Task: give the experimental result for NaMgF3 (orthorhombic perovskite (neighborite)).
Answer: unit cell a = 5.36 Å, b = 7.67 Å, c = 5.5 Å

Q: What unit cell has been measured for Co0.88Cu0.12 (Fm-3m, A1 (fcc), solubility limit)?
A: a = 3.546 Å.

Task: give the experimental result for I (orthorhombic, 291 K).
Answer: unit cell a = 4.776 Å, b = 7.25 Å, c = 9.771 Å

Task: give the experimental result for Zn0.99Ni0.01O (P63mc, film, wurtzite, nominal Ni content).
Answer: unit cell a = 3.235 Å, c = 5.202 Å

Task: give the experimental result for HI (face-centred cubic, 130 K).
Answer: unit cell a = 6.246 Å

Q: What unit cell has been measured for Y2Fe14BN0.317 (P42/mnm, 300 K)?
A: a = 8.798 Å, c = 12.075 Å.

Q: What unit cell has been measured for (NH4)6Sn3S9(H2O)1.3 (monoclinic, 100 K)?
A: a = 16.987 Å, b = 10.548 Å, c = 21.087 Å.

Q: What unit cell has been measured for Rb4Ge4S10 (monoclinic)?
A: a = 15.282 Å, b = 15.341 Å, c = 9.061 Å.